Experimental results

formula & method & magnetic anisotropy constant [MJ/m³] \\
\hline
Co1.1Fe1.9O4 (Fd-3m, spinel, K1) & experiment & 0.18 \\
PbFe12O19 (M-type hexagonal ferrite, 293 K) & experiment & 0.22 \\
BaZnTiFe10O19 (hexagonal, K1, 298 K) & experiment & 0.14 \\
Co (hexagonal, K1, 298 K) & experiment & 0.43 \\
Mn0.42Zn0.43Fe2.15O4 (200 K) & experiment & -0.0033 \\